Experimental results

According to lab measurements, Si (Fd-3m, diamond cubic, 298 K) has a density of 2.33 g/cm³. In the laboratory, MoC (hexagonal) shows a density of 9.06 g/cm³. In the laboratory, Ca3Al2O6 (cubic) shows a density of 3 g/cm³. In the laboratory, Be (polycrystal, O-30H grade, slight BeO content) shows a density of 1.85 g/cm³.